Experimental results

Ag (for Ag, 903 to 1213 K) | experimental | activation energy of diffusion 44.09 kcal/mol
Pd0.96V0.04 (for T) | experimental | activation energy of diffusion 5.8 kcal/mol
Zn (for Zn) | experimental | activation energy of diffusion 24.3 kcal/mol
Au0.5Cd0.5 (for Cd, 573 to 863 K) | experimental | activation energy of diffusion 28 kcal/mol
W (bcc, for W) | experimental | activation energy of diffusion 136 kcal/mol
Fe0.882Ni0.118 (for Fe, 1273 to 1473 K) | experimental | activation energy of diffusion 66.6 kcal/mol
Fe (polycrystal, γ, for Co, 1411 to 1613 K) | experimental | activation energy of diffusion 72.9 kcal/mol
Fe (1.1 wt% C, for C, 1173 to 1523 K) | experimental | activation energy of diffusion 36.6 kcal/mol
Sc2O3 (chemical diffusion, oxidation of substoichiometric oxide in air, for O) | experimental | activation energy of diffusion 38.3 kcal/mol
Ag (dilute impurity, for In) | experimental | activation energy of diffusion 40.63 kcal/mol
Fe0.869Cr0.131 (for Cr, 1173 to 1673 K) | experimental | activation energy of diffusion 55.1 kcal/mol
Pd0.8Ni0.2 (for T) | experimental | activation energy of diffusion 5.7 kcal/mol
U (polycrystal, γ, for Au, 1058 to 1280 K) | experimental | activation energy of diffusion 30.4 kcal/mol
Mo (for Co, 2123 to 2623 K) | experimental | activation energy of diffusion 106.7 kcal/mol
V (for V) | experimental | activation energy of diffusion 91.5 kcal/mol
Na (for Na) | experimental | activation energy of diffusion 10 kcal/mol